Measured properties

compound	transition pressure (measured) [kbar]
Ge (shock stress, first transition, along [110])	119
SmS (to collapsed phase, Sm valence transition)	6.5
RbI (Fm-3m, NaCl type, to CsCl structure)	3.4
SmS (semiconductor to metallic gold-like phase)	7
Ni2SiO4 (Pnma, olivine, to spinel (gamma), 1273 K)	32
InSb (F-43m, (110) face, zincblende, to metallic high-pressure form, on loading under non-hydrostatic uniaxial stress normal to the face (vertical stress component))	18
CdS (P63mc, wurtzite, to rocksalt, bulk, approximate, 298 K)	27
Yb4Bi3 (I-43d, anti-Th3P4 type, to deficiency NaCl-type structure (tentative), sluggish, approximate onset)	120
K2Cd(CN)4 (I, to phase II, trigonally distorted spinel (Rb2Hg(CN)4 type))	3
CaGeO3 (wollastonite, to garnet, 1273 K)	20
KCl (volume ratio drops 0.915 to 0.803, 298 K)	19.7
AgNO3 (I, to phase II)	9.78
SrMnO3 (4H, to 6H, 973 to 1573 K)	50
CdS (P63mc, wurtzite, to rock salt structure, 293 K)	30
Am (Fm-3m, ccp, to monoclinic structure)	100
ZnS (to metallic phase; pressure-scale fixed point)	150